Experimental results

- PbTe (Fm-3m, NaCl type, 77 K): hole mobility (experimental) 2 m²/(V s)
- PbSe (Fm-3m, rock salt, 77 K): hole mobility (experimental) 2 m²/(V s)
- GaSb (pure, 300 K): hole mobility (experimental) 0.085 m²/(V s)
- SiC (P63mc, 6H, low field, 298 K): hole mobility (experimental) 0.006 m²/(V s)
- Sn (grey, 293 K): hole mobility (experimental) 0.1 m²/(V s)
- PbSe (highest value, annealed under controlled Se pressure and quenched, Hall, 77 K): hole mobility (experimental) 4.3 m²/(V s)
- GaAs (pure, 300 K): hole mobility (experimental) 0.04 m²/(V s)
- Si (Fd-3m, diamond, highest value, Hall, 300 K): hole mobility (experimental) 0.05 m²/(V s)
- Ge (Fd-3m, diamond, drift, 298 K): hole mobility (experimental) 0.185 m²/(V s)
- C (P63/mmc, 2.4e+18 carriers per cm³, graphite, majority holes, in the basal plane, Hall, 77 K): hole mobility (experimental) 6.53 m²/(V s)
- InAs (lightly doped, 298 K): hole mobility (experimental) 0.05 m²/(V s)
- PbTe (p-type, carrier density below 1e19 cm-3, average over light and heavy holes, Hall, 298 K): hole mobility (experimental) 0.085 m²/(V s)
- CdSnAs2: hole mobility (experimental) 0.025 m²/(V s)
- Sb2Te3 (R-3m, hexagonal axes, R-3m, approximate value, 300 K): hole mobility (experimental) 0.03 m²/(V s)
- Ge (Fd-3m, diamond, pure, 77 K): hole mobility (experimental) 4.2 m²/(V s)
- C (graphite, approximate value, in the basal plane, 300 K): hole mobility (experimental) 1 m²/(V s)